Measured properties

Measurements on CdS yield an electronic permittivity of 5.3. Measurements on CdTe (F-43m, sphalerite) yield an electronic permittivity of 7.21. By experiment, one obtains for AgGaSe2 (I-42d, along c, 300 K) an electronic permittivity of 6.95. Measurements on ZrO2 (cubic) yield an electronic permittivity of 4.8. Measurements on ZnO (P63mc, film, wurtzite, from Sellmeier fit to measured index, in the basal plane) yield an electronic permittivity of 3.6. By experiment, one obtains for KN3 an electronic permittivity of 2.3. By experiment, one obtains for AlN (P63mc, wurtzite) an electronic permittivity of 4.6. By experiment, one obtains for ZnSe an electronic permittivity of 6. By experiment, one obtains for KI (squared refractive index extrapolated from visible to infinite wavelength) an electronic permittivity of 2.64. Measurements on GaP0.125As0.875 (300 K) yield an electronic permittivity of 10.46. By experiment, one obtains for SrF2 an electronic permittivity of 2.08. By experiment, one obtains for ZnO (P63mc, wurtzite) an electronic permittivity of 4. Measurements on TeI (P-1, α) yield an electronic permittivity of 12. By experiment, one obtains for AgI (F-43m, zincblende) an electronic permittivity of 4.9. By experiment, one obtains for ZnTe (F-43m, zincblende, 300 K) an electronic permittivity of 6.7. By experiment, one obtains for CdS (P63mc, wurtzite, in the basal plane) an electronic permittivity of 5.31.